Researchers measured ZnO (P63mc, film, wurtzite, direct, pulsed laser deposited at 300 °C, 5 Hz, Tauc plot) and found that its optical gap is 3.1 eV. Researchers measured Sb2S3 (film, polycrystalline, annealed 300 °C in nitrogen) and found that its optical gap is 1.7 eV.